Measured properties

## Cd (along c)
Measured results
linear thermal expansion coefficient: 49 10⁻⁶/K

## Ba2Bi0.1Sc0.2Co1.7O6 (oxygen-deficient (O6-x))
Measured results
linear thermal expansion coefficient: 18 10⁻⁶/K